Laboratory data

According to lab measurements, AgBr (approximate) has a band gap of 2.9 eV.

According to lab measurements, BiCuSeO (P4/nmm, ZrSiCuAs type, approximate) has a band gap of 0.8 eV.

According to lab measurements, SrTiO3 (Al-doped photocatalyst) has a band gap of 3.2 eV.

In the laboratory, TiO2 (I41/amd, anatase, indirect) shows a band gap of 3.21 eV.

According to lab measurements, Pb5Sb4S11 (boulangerite) has a band gap of 1.3 eV.

In the laboratory, As2S3 (amorphous) shows a band gap of 2.4 eV.

According to lab measurements, Ga0.525In0.475P (film, direct, partially ordered, uncorrected PL peak energy, photoluminescence peak, 298 K) has a band gap of 1.86 eV.

In the laboratory, NbI5 shows a band gap of 1.0 eV.

According to lab measurements, YbS (approximate value) has a band gap of 1.0 eV.

According to lab measurements, K2CdGe3Se8 (monoclinic) has a band gap of 2.3 eV.

According to lab measurements, GaAs (0 K value from Varshni fit, 0 K) has a band gap of 1.52 eV.

According to lab measurements, PbSe (low temperature, value not stated; from injection laser data) has a band gap of 0.15 eV.

According to lab measurements, AlN (P63mc, wurtzite, direct, optical absorption, 5 K) has a band gap of 6.1 eV.

In the laboratory, Sb2Te3 (tetradymite, 298 K) shows a band gap of 0.3 eV.

According to lab measurements, AgInSe2 has a band gap of 1.24 eV.

In the laboratory, GaAs0.15P0.85 (indirect) shows a band gap of 2.17 eV.

According to lab measurements, GaSb has a band gap of 0.78 eV.

In the laboratory, Si (amorphous, film, approximate, PECVD from silane, hydrogenated) shows a band gap of 1.7 eV.

According to lab measurements, TaON (monoclinic) has a band gap of 2.29 eV.

According to lab measurements, Li2In2SiS6 has a band gap of 3.61 eV.

In the laboratory, As2Se3 (indirect, optical absorption, 300 K) shows a band gap of 1.87 eV.

In the laboratory, Ga0.51In0.49P (film, disordered alloy, 300 K) shows a band gap of 1.92 eV.

In the laboratory, In0.03Ga0.97As0.38P0.62 (indirect, from Te donor-bound exciton line plus 30 meV, photoluminescence, 2 K) shows a band gap of 2.16 eV.

According to lab measurements, SiO2 (amorphous, film, thermally grown oxide) has a band gap of 8.8 eV.

In the laboratory, ZnO (direct) shows a band gap of 3.36 eV.

In the laboratory, BeO (adamantine, 300 K) shows a band gap of 10.5 eV.

In the laboratory, Ag2Ba6CdSn4S16 (cubic) shows a band gap of 2.07 eV.

In the laboratory, Al2Te3 shows a band gap of 2.5 eV.

In the laboratory, ZnSb (orthorhombic, indirect, approximate, from absorption threshold, optical absorption) shows a band gap of 0.61 eV.

In the laboratory, InAs (intrinsic, 300 K) shows a band gap of 0.36 eV.

According to lab measurements, Cs3Sb (p-type) has a band gap of 1.6 eV.

In the laboratory, GaAs (cubic, 300 K) shows a band gap of 1.42 eV.